composition & method & density [g/cm³] \\
\hline
(MnO)0.237(ZnO)0.236(Fe2O3)0.527 (ceramic, hot-pressed, porosity below 0.1%) & experiment & 5.1 \\
Ca2SiO4 (hexagonal (belite)) & experiment & 3.04 \\
KAl(SO4)2 (P321, anhydrous alum, trigonal P321) & experiment & 2.796 \\
Er(OH)3 (P63/m) & experiment & 6.09 \\
KAl3Si3O10(OH)2 (muscovite, specific gravity, approximate) & experiment & 2.85 \\
CuS (P63/mmc, covellite, natural, 0.25% Fe) & experiment & 4.668 \\
MgSiO3 (enstatite, natural gem, Kenya, may contain minor Fe) & experiment & 3.23 \\
SNBr0.4 (brominated (SN)x polymer) & experiment & 2.65 \\
Fe2O3 (hematite) & experiment & 5.16 \\
Mg6Cr2CO3(OH)16(H2O)4 (stichtite, calculated from lattice constants) & experiment & 2.11 \\
Nb2PC (211 MAX phase, theoretical density from lattice parameters) & experiment & 7.09 \\
Tl7Pb22As55S108 (heptasartorite, calculated from X-ray cell) & experiment & 4.9 \\
CoAl & experiment & 6.04 \\
Tl2S (R3, film, CdI2-type superstructure, X-ray density) & experiment & 8.44 \\
Tm2(SO4)3(H2O)8 (X-ray density) & experiment & 3.22 \\
Ca (nominal density) & experiment & 1.55 \\